## YPO4(H2O)2 (churchite)
Measured results
monoclinic angle β: 117.8 °

## Al13Co4 (Al13Os4 type, approximate)
Measured results
monoclinic angle β: 116 °

## NaMoP2O7 (NaFeP2O7 (II) type)
Measured results
monoclinic angle β: 111.87 °

## LaB3O6 (monoclinic)
Measured results
monoclinic angle β: 93.63 °

## As2O3 (claudetite, 298 K)
Measured results
monoclinic angle β: 94.27 °

## Pb2SO5 (monoclinic)
Measured results
monoclinic angle β: 115.9 °

## TlHoSe2 (monoclinic)
Measured results
monoclinic angle β: 110 °

## Al13Co4 (τ2, primitive)
Measured results
monoclinic angle β: 107.97 °

## PdP2 (PdP2 type, 298 K)
Measured results
monoclinic angle β: 126.43 °

## S6N4(FeCl4)2
Measured results
monoclinic angle β: 101.25 °

## Ba(UO2)2(PO4)2(H2O)6 (meta-uranocircite II, monoclinic, synthetic)
Measured results
monoclinic angle β: 90.6 °

## Na2In2GeS6 (monoclinic)
Measured results
monoclinic angle β: 108.66 °